- GdMn6Sn6 (for Mn): effective paramagnetic moment (lab-measured) 3.8 μB
- U2N3 (β, for U): effective paramagnetic moment (lab-measured) 1.9 μB
- HoCo2Ge2 (I4/mmm, for Ho): effective paramagnetic moment (lab-measured) 10 μB
- KEr(MoO4)2 (fit over 20-300 K, for Er, along b): effective paramagnetic moment (lab-measured) 8.4 μB
- FeCl3(H2O)6 (for Fe): effective paramagnetic moment (lab-measured) 5.95 μB
- TbCo2B2C (for Tb, along c): effective paramagnetic moment (lab-measured) 9.7 μB
- NdFeSi (P4/nmm, PbFCl type, for Nd): effective paramagnetic moment (lab-measured) 3.9 μB
- Ce2NiGe3 (polycrystal, AlB2-derived hexagonal, fit above 100 K, for Ce): effective paramagnetic moment (lab-measured) 2.57 μB
- Fe0.748Al0.252 (for Fe, 1350 to 1500 K): effective paramagnetic moment (lab-measured) 3.45 μB
- CrHPO4(H2O)4 (for Cr, 95 K): effective paramagnetic moment (lab-measured) 4.13 μB
- Na2MnF5 (powder, for Mn): effective paramagnetic moment (lab-measured) 4.01 μB
- Cs2CuF6 (Fm-3m, K2PtCl6 type, for Cu): effective paramagnetic moment (lab-measured) 1.55 μB